Experimental results

Experiments find that Li3OCl (anti-perovskite, for Li) has an activation energy of ionic conduction of 0.26 eV.
Experiments find that NaF (extrinsic, low-temperature region, for Na) has an activation energy of ionic conduction of 1.2 eV.
Experiment gives La0.9Tb0.1NbO4 (I41/a, ceramic, tetragonal scheelite, total conductivity (grain plus grain boundary), wet air, above 500 C, from ln(sigma T), for H) an activation energy of ionic conduction of 0.55 eV.
Experiment gives K0.3Bi0.7F2.4 (for F) an activation energy of ionic conduction of 0.48 eV.